Yb2Ge2O7 (F type) by measurement -> unit cell a = 9.81 Å
Rb2Ag2GeSe4 (orthorhombic) by measurement -> unit cell a = 6.594 Å, b = 13.974 Å, c = 22.627 Å
Rb2CO3 (β, setting Pcmn, 673 K) by measurement -> unit cell a = 10.126 Å, b = 5.914 Å, c = 7.641 Å
BN (fcc) by measurement -> unit cell a = 3.615 Å
CuCd2InSe4 (F-43m, sphalerite) by measurement -> unit cell a = 5.934 Å
Fe0.4Te0.6 (P63/mmc, NiAs type) by measurement -> unit cell a = 3.816 Å, c = 5.654 Å
Ba0.6K0.4BiO3 (Pm-3m, cubic perovskite) by measurement -> unit cell a = 4.283 Å
EuRu2P2 (I4/mmm, ThCr2Si2 type) by measurement -> unit cell a = 4.029 Å, c = 10.772 Å
(NH4)Ga(SO4)2(H2O)12 (Pa-3, α-alum) by measurement -> unit cell a = 12.26 Å
FeP2 (marcasite type) by measurement -> unit cell a = 2.73 Å, b = 4.98 Å, c = 5.66 Å
VC0.74 (Fm-3m, B1 (NaCl), disordered, quenched from 1700 K) by measurement -> unit cell a = 4.125 Å
CuInGeSe4 (tetragonal) by measurement -> unit cell a = 5.64 Å
CsLu(SO4)2(H2O)4 (monoclinic) by measurement -> unit cell a = 6.67 Å, b = 18.497 Å, c = 8.637 Å
Cu2ZnGeSe4 (tetragonal) by measurement -> unit cell a = 5.606 Å
Sc3AlN (cubic) by measurement -> unit cell a = 4.4 Å
Ag2CuPbBi6S13 (mummeite) by measurement -> unit cell a = 13.47 Å, b = 4.06 Å, c = 21.63 Å